compound, source, transverse speed of sound [km/s]
Sm, measured, 1.64
"SiO2 (amorphous, fused quartz, hypersonic, specimen B, 318 K)", measured, 3.97
"BP (F-43m, zincblende, TA1 mode, along [110])", measured, 6
"UO2 (Fm-3m, polycrystal, fluorite)", measured, 2.82
"MgO (polarised along [1-10], along [110], 293 K)", measured, 5.27
CaMg0.88Fe0.12Si2O6 (clinopyroxene), measured, 4.37
"V (cubic, polarised along [1-10], along [110], 298 K)", measured, 3.011
"Ni (polarized along [1-10], along [110], 293 K)", measured, 2.36
"Pd (polarised along [1-10], along [110], 298 K)", measured, 1.42
TiO2 (isotropic average), measured, 5.15
"Mg2SiO4 (forsterite, displacement along [001], along [010])", measured, 4.569
"H2O (ice, along c, 268 K)", measured, 1.84